In the laboratory, Ba0.5Sr0.5TiO3 (Pm-3m, ceramic, cubic, at 1 kHz, submicron grains, 298 K) shows a static permittivity of 1182.

In the laboratory, LiGaO2 (orthorhombic, unclamped, along x) shows a static permittivity of 7.18.